Q: What Pockels coefficient has been measured for KH2PO4 (at 589 nm, r41, clamped, 294 K)?
A: -8.25 pm/V.